According to lab measurements, CuIO3(OH) (equatorial Cu-O in elongated CuO6 octahedron, for Cu-O) has a bond length of 2 Å.
According to lab measurements, Co (Fm-3m, fcc, for Co-Co, 298 K) has a bond length of 2.5 Å.